formula & method & optical gap [eV] \\
\hline
CdS (film, hexagonal, direct, annealed 1 h in air at 250 C, transmittance) & experiment & 2.5 \\
Bi2S2.90Cl0.10 (polycrystal, orthorhombic, Cl-doped, 1.0 mL HCl in synthesis, Kubelka-Munk optical absorption) & experiment & 1.3 \\
CdSe (film, direct, sintered nanocrystal film, CdCl2 treated, Tauc plot) & experiment & 1.7 \\
CdSb (orthorhombic, p-type, optical absorption, 297 K) & experiment & 0.5 \\
ZnO (film, polycrystalline sputtered film, c-axis oriented, optical absorption edge) & experiment & 3.2 \\
InGaZnO4 (film, sputtered, nominal target composition, UV/Vis Tauc plot) & experiment & 3.2 \\
NiO (film, passive film, extrapolated mobility gap) & experiment & 3.4 \\
Nb2O5 & experiment & 3.6 \\
TiO2 (film, doped with 1% Ru, spray pyrolysis, optical absorption) & experiment & 3.8 \\
ZnS (approximate, 298 K) & experiment & 3.6 \\
BiI3 (absorption edge, 200 um thick, optical transmission, 298 K) & experiment & 1.8 \\
CuCrO2 (film, delafossite, undoped) & experiment & 3.2 \\
FeVO4 & experiment & 2.1 \\
MoO3 (film, thermally evaporated, annealed) & experiment & 3.3 \\
Si (approximate transmission edge) & experiment & 1.0 \\
K2La2Sb2S9 & experiment & 2.2 \\
As37.6Se62.4 (amorphous, photon energy where absorption coefficient is about 8 cm-1, optical transmission, 298 K) & experiment & 1.5 \\
CdS (film, direct, chemical bath deposited, as deposited, average over bath pH 8.3-10.5, Tauc plot) & experiment & 2.4 \\
Ba0.82Ca0.18Zr0.08Ti0.92O3 (ceramic, direct, (αhν)^2 plot, UV-visible Tauc plot) & experiment & 3.1 \\
ZnO (film, wurtzite, pulsed laser deposited on sapphire, optical transmittance) & experiment & 3.4 \\
SiC (R3m, 33R, exciton energy gap, exciton binding energy not added, 4.2 K) & experiment & 3.0 \\
ZnO (P63mc, film, wurtzite, absorption edge, exciton binding energy not added, optical transmittance, 298 K) & experiment & 3.3 \\
ZnS (powder, onset of near-band-edge absorption, undoped and lightly Mn/Cu-doped powders, photoacoustic spectroscopy) & experiment & 3.6 \\
NiO (indirect) & experiment & 3.6 \\
CdS (powder, cubic, diffuse reflectance) & experiment & 2.4 \\
NaCu5S3 (hydrothermally synthesised, diffuse reflectance) & experiment & 0.5 \\
CdS (F-43m, zincblende, direct, 300 K) & experiment & 2.3 \\
BaTiO3 (tetragonal, E perpendicular to c, photon energy at absorption coefficient 5000 cm-1, optical absorption, in the basal plane, 298 K) & experiment & 3.3 \\
SrNbO2N (perovskite) & experiment & 1.8 \\
Si0.93H0.07 (amorphous, film, a-Si:H, 7 at.% H, deposited at 300 C, Tauc plot) & experiment & 1.7 \\
ZrO2 (film, as-deposited by sputtering, mixed orthorhombic and monoclinic, direct-gap extrapolation, optical transmittance) & experiment & 5.8 \\
ZnO (P63mc, powder, wurtzite, sol-gel powder, UV-Vis Tauc plot, 298 K) & experiment & 3.2 \\